LaPd3 has no bandgap: it is a metal.

La3Pd4Ge4 is a metal ($E_g$ = 0 eV).